The bandgap of Nb0.875Ti0.125 is 0 eV, as it is metallic. Consider KTiNbO5, which has a bandgap of 3.6 eV. What is the bandgap of TiO2 (rutile)? It is around 3.0 eV. Co0.3333TiS2 is a metal, with no bandgap. SrTiO3 exhibits a bandgap of around 3.2 eV. CaBi4Ti4O15 exhibits a bandgap of 3.36 eV.